Reported measurements

By experiment, one obtains for Al2O3 (R-3c, ceramic, corundum, at 1 kHz, 99.9% pure, 1-6 um grains, 298 K) a static permittivity of 9.9.

By experiment, one obtains for Si3N4 (amorphous, film, LPCVD) a static permittivity of 7.6.

Measurements on Ta2O5 (film, CVD, O2 annealed at 700-900 C) yield a static permittivity of 19.

Measurements on Sr2La4Ti5O18 (ceramic, microwave frequency) yield a static permittivity of 48.

Measurements on LiNbO3 (film, annealed sputtered film on Si with thin SiO2 interlayer, 293 K) yield a static permittivity of 25.

By experiment, one obtains for I2 (along b, 300 K) a static permittivity of 3.

By experiment, one obtains for GdAlO3 (film, hexagonal) a static permittivity of 16.

By experiment, one obtains for NaCl (Fm-3m, rock salt, mineral sample, probably at 100 kHz or above) a static permittivity of 5.6.

Measurements on Ca5(PO4)3F (apatite, in the basal plane) yield a static permittivity of 9.5.

By experiment, one obtains for CdS (clamped; hexagonal, class 6mm, in the basal plane) a static permittivity of 9.02.

By experiment, one obtains for NH4H2AsO4 (constant stress, along c) a static permittivity of 14.

By experiment, one obtains for BaTiO3 (ceramic, poled, clamped (constant strain), parallel to poling axis) a static permittivity of 1420.